Values from experiment

Experiments find that TiC (Fm-3m, NaCl type, indentation) has a hardness of 31.7 GPa.

Experiments find that Al2O3 (corundum, abrasive grain material) has a hardness of 21.18 GPa.